Measurements on Al2O3 (ceramic, at 8.5 GHz, 533 K) yield a static permittivity of 9.6.

By experiment, one obtains for Pb0.5Ca0.5Co0.3333Nb0.6667O3 (ceramic, at 3.7 GHz) a static permittivity of 75.